Experiments find that CaMn(SiO4)(OH) (mozartite) has a unit cell of a = 5.838 Å, b = 7.224 Å, c = 8.69 Å. Experiment gives HfO2 (monoclinic) a unit cell of a = 5.117 Å. Experiment gives Hf2Ni (I4/mcm, C16) a unit cell of a = 6.405 Å, c = 5.252 Å. Experiment gives LaHg (Pm-3m, CsCl type) a unit cell of a = 3.864 Å. Experiment gives CaFeSiO4 (kirschsteinite (olivine), 298 K) a unit cell of a = 4.89 Å, b = 11.18 Å, c = 6.47 Å. Experiment gives ZnGaMnO4 (tetragonal spinel, pseudocubic spinel cell, 298 K) a unit cell of a = 8.23 Å, c = 8.64 Å. Experiments find that Sc2Cl2C (R-3m, 3R) has a unit cell of a = 3.435 Å, c = 26.604 Å. Experiment gives Cu2CdSnSe4 (tetragonal) a unit cell of c = 11.404 Å. Experiment gives Li0.33TiS2 (P-3m1) a unit cell of a = 3.444 Å. Experiments find that Co3(BO3)2 (orthorhombic) has a unit cell of a = 5.462 Å, b = 8.436 Å, c = 4.529 Å. Experiment gives Hg (β (tetragonal), 72 K) a unit cell of a = 3.991 Å. Experiment gives KRb2MnF6 (I4/mmm, powder, subcell; extra reflections indicate a superstructure) a unit cell of a = 6.101 Å, c = 9.16 Å.